Laboratory data

When SiC (film, cubic, donor, isolated, on C site, for N) is measured, the defect level below the conduction band is 54 meV. When GaP (deep donor on P site, low temperature, for O) is measured, the defect level below the conduction band is 899 meV. When GaP (donor, for Ge) is measured, the defect level below the conduction band is 202 meV. When Ge (Ag- level, for Ag) is measured, the defect level below the conduction band is 280 meV. When GaP (donor, Ga site, for Ge) is measured, the defect level below the conduction band is 204 meV. Researchers measured GaAs (donor, Ga site, for Si) and found that its defect level below the conduction band is 5.8 meV. When ZnO (donor, Zn site, for Ga) is measured, the defect level below the conduction band is 54 meV. Researchers measured Si (donor, neutral, substitutional, 1s(A1) ground state, for As, 10 K) and found that its defect level below the conduction band is 54 meV. Researchers measured Ge (donor, neutral, ground state, for Sb) and found that its defect level below the conduction band is 10 meV. When InP (film, Fe2+/Fe3+ transition, trap E1 ascribed to iron, OMVPE, undoped n-type, for Fe) is measured, the defect level below the conduction band is 580 meV. When GaN (shallow donor, N site, strain-free bulk, for O) is measured, the defect level below the conduction band is 34 meV.